Values from experiment

When Mg3Cl2(OH)4(H2O)4 is measured, the unit cell is a = 15.126 Å, b = 3.171 Å, c = 10.524 Å. Researchers measured Na2Ga2SnSSe5 (orthorhombic) and found that its unit cell is a = 13.264 Å, b = 23.936 Å, c = 7.514 Å. When Mg2SnO4 (Fd-3m, spinel) is measured, the unit cell is a = 8.636 Å. Researchers measured BaMnGaF7 (BaMnGaF7 type) and found that its unit cell is a = 13.808 Å, b = 5.308 Å, c = 14.688 Å. Researchers measured InSb0.95Te0.05 (F-43m, polycrystal, zincblende) and found that its unit cell is a = 6.46 Å. Researchers measured Ca3Al6Si18O48(H2O)16 (epistilbite) and found that its unit cell is a = 9.1 Å, b = 17.77 Å, c = 10.22 Å. When InSe (two-layer hexagonal cell, stacking disputed) is measured, the unit cell is a = 4.01 Å, c = 16.63 Å. When Ce (β, close-packed hexagonal) is measured, the unit cell is c = 11.92 Å. When Al2SiO5 (andalusite) is measured, the unit cell is a = 7.799 Å, b = 7.905 Å, c = 5.559 Å. When VN (Fm-3m, B1 (rock-salt), approximate composition) is measured, the unit cell is a = 4.13 Å. When USi (orthorhombic) is measured, the unit cell is a = 5.65 Å, b = 7.65 Å, c = 3.9 Å. When Ti3AlC2 (powder, MAX phase) is measured, the unit cell is c = 18.42 Å.